Experiment gives Fe29Ni49P14B6Si2 (amorphous) a saturation magnetostriction of 5 10⁻⁶.

Experiment gives Y3Fe4.3Sc0.7O12 (along [111], 300 K) a saturation magnetostriction of -0.67 10⁻⁶.

Experiments find that Ni0.8167Fe0.1387V0.0446 (along [111]) has a saturation magnetostriction of -0.52 10⁻⁶.

Experiments find that Li0.5Ga1.4Fe1.1O4 (spinel, along [111]) has a saturation magnetostriction of 2.9 10⁻⁶.

Experiment gives CoFe2O4 (polycrystal, 298 K) a saturation magnetostriction of -110 10⁻⁶.

Experiment gives Tm3Fe5O12 (Ia-3d, garnet, along [100], 196 K) a saturation magnetostriction of 4.9 10⁻⁶.

Experiments find that Ni (polycrystal, fibre-textured wire, no tension, longitudinal) has a saturation magnetostriction of -30 10⁻⁶.

Experiments find that Co0.7Fe0.3 (polycrystal, heavily rolled) has a saturation magnetostriction of 125 10⁻⁶.

Experiment gives Ni0.745Fe0.255 (cooled at 1.2 C/h, more nearly ordered, along [111], 298 K) a saturation magnetostriction of 9.2 10⁻⁶.